{"formula": "MgCa4Al4(PO4)6(OH)4(H2O)12 (montgomeryite, monoclinic)", "source": "lab-measured", "unit cell": "b = 24.1 Å"}
{"formula": "MgSiP2 (I-42d, chalcopyrite, 298 K)", "source": "lab-measured", "unit cell": "c = 10.095 Å"}